Experimental results

[lab-measured] Ta (673 K): thermal conductivity = 58.89 W/(m K)
[lab-measured] Al (Fm-3m, fcc, 293 K): thermal conductivity = 239 W/(m K)
[lab-measured] Ti0.267Zr0.267Hf0.267V0.1Ta0.1CoSb (polycrystal, half-Heusler, lattice part, n-type, approximate, 323 K): thermal conductivity = 3.3 W/(m K)
[lab-measured] MgCl2(H2O)6: thermal conductivity = 0.7 W/(m K)
[lab-measured] CaMgSi2O6 (C2/c, diopside): thermal conductivity = 5.02 W/(m K)
[lab-measured] BN (polycrystal, hexagonal, pyrolytic BN, textured, along c, 298 K): thermal conductivity = 1.7 W/(m K)
[lab-measured] SiO2 (amorphous, quartz glass, 1100 K): thermal conductivity = 1.98 W/(m K)
[lab-measured] SnS (polycrystal, total, approximate, made by chemical precipitation, 850 K): thermal conductivity = 0.29 W/(m K)